CePO4 (at 589 nm, monazite, natural mineral, middle principal value) by measurement -> refractive index 1.787
Na12K3Ca6Fe3Zr3Si26O73(OH)Cl2 (R3m, at 589 nm, davinciite, along c) by measurement -> refractive index 1.605
Pb2O(CrO4) (at 589 nm, phoenicochroite, least principal value) by measurement -> refractive index 2.38
As2Se3 (amorphous, film, at 1550 nm, as-deposited) by measurement -> refractive index 2.83
S (at 589 nm, sulfur (biaxial), least principal value) by measurement -> refractive index 1.96
SiO2 (amorphous, at 3370 nm, vitreous silica, type III silica, 1101 K) by measurement -> refractive index 1.419
SiO2 (quartz, single average value, 298 K) by measurement -> refractive index 1.55
Be3Al2Si6O18 (at 589 nm, beryl, approximate, in the basal plane) by measurement -> refractive index 1.581
TiO2 (Pbca, at 491.6 nm, brookite, least principal value) by measurement -> refractive index 2.6717
H2O (at 691 nm, hexagonal ice, along c, 269.55 K) by measurement -> refractive index 1.3081
CaSiO3 (at 589 nm, wollastonite, natural near-ideal sample, greatest principal value) by measurement -> refractive index 1.632
ZnO (at 600 nm, hexagonal (6mm), along c) by measurement -> refractive index 2.015
CdS (typical approximate value) by measurement -> refractive index 2.34
Pt(NH3)2(NO2)2Br(OH) (isomer with NH3 trans to NO2, greatest principal value) by measurement -> refractive index 1.881
Y3Al5O12 (Ia-3d, at 590 nm, garnet, Nd-doped, about 1 at.%) by measurement -> refractive index 1.81
Ca2Mg5Si8O22(OH)2 (at 589 nm, tremolite, natural gem material, Kenya, middle principal value) by measurement -> refractive index 1.613